Reported measurements

By experiment, one obtains for Al3Sc (Pm-3m, L1_2, 298 K) a bulk modulus of 99 GPa.
By experiment, one obtains for CsCl a bulk modulus of 18.01 GPa.
Measurements on Y2O3 yield a bulk modulus of 143 GPa.
Measurements on CaMgSi2O6 (C2/c, diopside, isothermal, 298 K) yield a bulk modulus of 105.1 GPa.
Measurements on CaO (Fm-3m, rock salt, isothermal, 298 K) yield a bulk modulus of 114.75 GPa.
By experiment, one obtains for Si3N4 (Fd-3m, polycrystal, γ (cubic spinel)) a bulk modulus of 300 GPa.
Measurements on Al2O3 (R-3c, ceramic, α, 99.9% pure, 3.99 g/cm3, grain size 15-45 um) yield a bulk modulus of 234 GPa.
Measurements on ZrC (Fm-3m, NaCl type (B1), porous sample, density 6.118 g/cm3, 298 K) yield a bulk modulus of 214.2 GPa.
Measurements on BN (h-BN) yield a bulk modulus of 36.7 GPa.
By experiment, one obtains for GaAs (293 K) a bulk modulus of 75.3 GPa.
Measurements on Fe (bcc) yield a bulk modulus of 173 GPa.
Measurements on Ni75Al19Nb6 (from single-crystal elastic moduli) yield a bulk modulus of 183 GPa.
Measurements on Mg2SiO4 (adiabatic, 700 K) yield a bulk modulus of 121.9 GPa.
By experiment, one obtains for Fe80B20 (amorphous) a bulk modulus of 138.3 GPa.
Measurements on Pb0.71Sn0.29Te (Fm-3m, NaCl type, 298 K) yield a bulk modulus of 36.4 GPa.
By experiment, one obtains for TiN (Fm-3m, film, B1, film on MgO substrate) a bulk modulus of 318 GPa.
By experiment, one obtains for Te a bulk modulus of 21 GPa.
Measurements on MgSiO3 (pyroxene (enstatite)) yield a bulk modulus of 108 GPa.
By experiment, one obtains for H2O (polycrystal, ice, adiabatic, polycrystalline average, 270 K) a bulk modulus of 8.7 GPa.
Measurements on Pa (I4/mmm, Pa-I, body-centered tetragonal, isothermal, Birch-Murnaghan fit, 298 K) yield a bulk modulus of 118 GPa.
By experiment, one obtains for C (Fd-3m, diamond) a bulk modulus of 433 GPa.
Measurements on Al yield a bulk modulus of 79 GPa.
Measurements on YBa2Cu3O6.4 (powder) yield a bulk modulus of 112 GPa.
Measurements on KCl (zero-temperature value, 0 K) yield a bulk modulus of 19.7 GPa.